Measurements on CrPO4(H2O)3.5 yield a density of 2.15 g/cm³. Measurements on PbFe12O19 (P63/mmc, magnetoplumbite (M-type), theoretical density from cell dimensions, 298 K) yield a density of 5.68 g/cm³. Measurements on Ag3AsO4 (298 K) yield a density of 6.66 g/cm³. By experiment, one obtains for C (pyrolytic graphite) a density of 2.3 g/cm³.